Experiments find that HgO (orthorhombic) has a unit cell of a = 6.61 Å, b = 5.53 Å, c = 3.52 Å.
Experiments find that NaTiV(PO4)3 (powder, NASICON) has a unit cell of a = 8.46 Å, c = 21.62 Å.
Experiments find that Ca12Al14O33 (approximately cubic cell) has a unit cell of a = 11.99 Å.
Experiment gives LiF (Fm-3m, NaCl type, derived from density with Avogadro number 6.2e23) a unit cell of a = 4 Å.
Experiment gives BiFeO3 (powder, 15 h milled and sintered, in multiphase mixture) a unit cell of a = 5.58 Å.
Experiment gives Ca2SiO4 (α′, stabiliser present) a unit cell of a = 10.91 Å, c = 6.76 Å.